Reported measurements

[measured] LiAlSiO4 (at 589 nm, β-eucryptite, along c): refractive index = 1.523